Experimental results

composition & method & electronic permittivity \\
\hline
ZnSiAs2 (in the basal plane) & experiment & 10.308 \\
Ga2O3 (square of refractive index) & experiment & 3.72 \\
BaF2 (Fm-3m, fluorite) & experiment & 2.16 \\
KF (squared refractive index extrapolated from visible to infinite wavelength) & experiment & 1.83 \\